Measured properties

Pu (β, body-centred monoclinic, 406 K) | experimental | density 17.82 g/cm³
FeOOH (goethite (alpha)) | experimental | density 4.264 g/cm³
CaCO3 (powder, ground natural calcium carbonate) | experimental | density 2.71 g/cm³
MgCO3 (magnesite, specific gravity of mineral crystals) | experimental | density 3 g/cm³
FeAl(PO4)(OH)2(H2O) (childrenite, given as specific gravity, natural mineral) | experimental | density 3.2 g/cm³
Al2O3 (γ) | experimental | density 3.47 g/cm³
(NH4)2PdBr4 | experimental | density 3.4 g/cm³
MgSO4 (orthorhombic, calculated crystallographic density) | experimental | density 2.908 g/cm³